compound & method & unit cell \\
\hline
Sr3(SnOSe3)(CO3) (orthorhombic) & experiment & a = 9.482 Å, b = 6.512 Å, c = 7.931 Å \\
Nd (Im-3m, β (bcc), high-temperature phase, stable above 868 C) & experiment & a = 4.13 Å \\
PdTe2 (P-3m1, CdI2 type, 557 K) & experiment & a = 4.05 Å, c = 5.168 Å \\
ErCo3B2 (P6/mmm, 298 K) & experiment & c = 3.024 Å \\
Ta2O5 (film, orthorhombic, film grown below 700 C) & experiment & a = 5.47 Å, b = 7.65 Å, c = 26.1 Å \\
Ba2CuV2F12 & experiment & a = 5.365 Å, b = 6.95 Å, c = 7.433 Å \\
Fe2.18Ti0.42O4 (P4132, titanomaghemite) & experiment & a = 8.341 Å \\
Ga2.8N0.64O3.24 (Fd-3m, powder, spinel, recovered from high-pressure synthesis, cation vacancies) & experiment & a = 8.281 Å \\
ZnMn2O4 (ceramic, tetragonally distorted spinel, face-centred spinel-type cell) & experiment & a = 8.09 Å, c = 9.25 Å \\
MnF3(H2O)3 (R-3, powder, NiSnCl6(H2O)6 (I6_1) type) & experiment & a = 9.6 Å, c = 9.8 Å \\
TlBr (Pm-3m, powder, CsCl type, 301 K) & experiment & a = 3.986 Å \\
Ca3(P3O9)2(H2O)10 & experiment & a = 9.332 Å, b = 18.13 Å, c = 7.841 Å \\